Experimental results

Experiment gives KUCl5 a melting point of 349 °C.
Experiment gives Al6Si2O13 a melting point of 1830 °C.
Experiments find that PbF2 (cubic) has a melting point of 855 °C.
Experiments find that Ni2Si (θ) has a melting point of 1306 °C.
Experiments find that FeZn13 (C2/m, zeta, incongruent (peritectic)) has a melting point of 530 °C.
Experiment gives SrCl2 (Fm-3m) a melting point of 873 °C.
Experiments find that Li4ThCl8 (incongruent) has a melting point of 452 °C.
Experiments find that EuGa2Se4 (congruent) has a melting point of 1110 °C.
Experiments find that NpN (congruent, at about 10 atm pressure) has a melting point of 2830 °C.
Experiments find that Li2In2GeSe6 (monoclinic, congruent) has a melting point of 722 °C.
Experiments find that Fe3O4 has a melting point of 1596 °C.
Experiments find that Ag (>99.9% purity) has a melting point of 960 °C.
Experiment gives SiO2 (α-tridymite) a melting point of 1680 °C.
Experiment gives Hg2GeSe2S2 (incongruent) a melting point of 707 °C.
Experiments find that Ca2P2O7 has a melting point of 1300 °C.
Experiment gives Ca3(PO4)2 a melting point of 1800 °C.
Experiment gives NbBr5 (orthorhombic) a melting point of 254 °C.
Experiment gives ScRu (Pm-3m, CsCl type) a melting point of 2210 °C.
Experiment gives BiF5 a melting point of 154.4 °C.
Experiments find that CaZrO3 (approximate) has a melting point of 2340 °C.
Experiment gives Y4Al2O9 (monoclinic) a melting point of 1940 °C.
Experiment gives MnS a melting point of 1610 °C.
Experiments find that Fe2Cl6(H2O)5 (congruent) has a melting point of 56 °C.
Experiments find that (POF3)HfCl4 has a melting point of 85 °C.
Experiment gives Ca3V2O8 a melting point of 1380 °C.
Experiment gives MgCl2(H2O)6 a melting point of 117 °C.
Experiments find that NO2HS2O7 has a melting point of 106 °C.
Experiments find that Mg2SiO4 (Pnma, forsterite, congruent) has a melting point of 1860 °C.
Experiment gives HClO4(H2O)3 (β) a melting point of -43.2 °C.
Experiment gives Fe0.95O a melting point of 1369 °C.
Experiment gives Y2Si3O3N4 (tetragonal M-phase, melilite type) a melting point of 1825 °C.
Experiment gives Pt0.875Rh0.125 a melting point of 1840 °C.